Laboratory data

formula, source, melting point [°C]
BaSO4 (monoclinic), measured, 1580